Reported measurements

| compound | microindentation hardness [kgf/mm²], measured |
|---|---|
| Ni2Si (1023 K) | 120 |